{"formula": "BiSeBr (SbSI type)", "source": "experimental", "unit cell": "a = 8.18 Å, b = 4.11 Å, c = 10.47 Å"}
{"formula": "PdCl2 (α)", "source": "experimental", "unit cell": "a = 3.81 Å, b = 3.34 Å, c = 11 Å"}
{"formula": "CsBiGeS4 (monoclinic, 153 K)", "source": "experimental", "unit cell": "a = 6.547 Å, b = 6.928 Å, c = 18.887 Å"}
{"formula": "Cu3Al2 (P63/mmc, ε2)", "source": "experimental", "unit cell": "a = 4.146 Å, c = 5.063 Å"}
{"formula": "CuFe2(PO4)2(OH)2 (hentschelite)", "source": "experimental", "unit cell": "a = 7.266 Å, b = 7.786 Å, c = 6.984 Å"}
{"formula": "Na2LiFeSi6O15 (emeleusite)", "source": "experimental", "unit cell": "a = 14.004 Å, b = 17.337 Å, c = 10.072 Å"}
{"formula": "Tl4SiS4 (Tl4GeS4 type)", "source": "experimental", "unit cell": "a = 12.518 Å, b = 11.241 Å, c = 7.567 Å"}
{"formula": "Cs2CuBr4 (orthorhombic, 20 K)", "source": "experimental", "unit cell": "a = 10.069 Å, b = 7.839 Å, c = 12.758 Å"}
{"formula": "RbDySiS4 (orthorhombic)", "source": "experimental", "unit cell": "a = 6.335 Å, b = 6.606 Å, c = 16.947 Å"}
{"formula": "Mn3ZnC (perovskite type)", "source": "experimental", "unit cell": "a = 3.92 Å"}
{"formula": "Nb0.85Ir0.15 (as melted)", "source": "experimental", "unit cell": "a = 3.262 Å"}
{"formula": "Na3(H3O)((UO2)(SeO3)2)2(H2O)", "source": "experimental", "unit cell": "a = 9.543 Å, b = 9.602 Å, c = 11.742 Å"}
{"formula": "Sr(UO2)3(SeO3)2O2(H2O)4", "source": "experimental", "unit cell": "a = 17.014 Å, b = 7.064 Å, c = 7.108 Å"}
{"formula": "SnTe (Fm-3m, NaCl type)", "source": "experimental", "unit cell": "a = 6.325 Å"}
{"formula": "Sm3Co1.44Ge7 (U3Fe2Si7 type)", "source": "experimental", "unit cell": "a = 4.193 Å, b = 25.534 Å, c = 4.216 Å"}
{"formula": "TiN (fcc, precipitates in N-implanted Ti alloy, coherent with matrix)", "source": "experimental", "unit cell": "a = 4.2 Å"}